Measured properties

By experiment, one obtains for LiBr (300 K) an elastic constant C12 of 18.9 GPa.
Measurements on Al2O3 (R-3c, α, 600 K) yield an elastic constant C12 of 165.01 GPa.
Measurements on Si (fitted to measured unstressed surface wave velocities) yield an elastic constant C12 of 63.5 GPa.
By experiment, one obtains for Na (cubic, adiabatic, 298 K) an elastic constant C12 of 6.3 GPa.
Measurements on Fe0.943O (298 K) yield an elastic constant C12 of 123 GPa.
Measurements on PbMoO4 (wulfenite, 298 K) yield an elastic constant C12 of 63 GPa.
Measurements on NaCl (adiabatic, 300 K) yield an elastic constant C12 of 12.6 GPa.
By experiment, one obtains for Ge (300 K) an elastic constant C12 of 47.7 GPa.
Measurements on GaAs yield an elastic constant C12 of 52.7 GPa.
Measurements on Mg0.9865In0.0135 (P63/mmc, hcp, adiabatic, 298 K) yield an elastic constant C12 of 26.26 GPa.
By experiment, one obtains for InAs (4 K) an elastic constant C12 of 50.25 GPa.
By experiment, one obtains for Ir (cubic, adiabatic, 298 K) an elastic constant C12 of 260 GPa.
Measurements on SrF2 (4 K) yield an elastic constant C12 of 47.48 GPa.
By experiment, one obtains for InSb (F-43m, zincblende) an elastic constant C12 of 35.8 GPa.
Measurements on Al2SiO5 (andalusite, 298 K) yield an elastic constant C12 of 97.7 GPa.
By experiment, one obtains for NaCl (adiabatic, 298 K) an elastic constant C12 of 12.7 GPa.